Experimental results

formula, source, density [g/cm³]
BaTiO3 (perovskite), measured, 6.02
BaSiF6 (rhombohedral), measured, 4.29
Rb (293 K), measured, 1.529
Sb (from specific gravity), measured, 6.62